| Material | Bandgap (eV) |
|---|---|
| Tm | 0 |
| Pd2SnTm | 0 |
| ZnTm2S4 | 3.6 |
| B4Ir4Tm | 0 |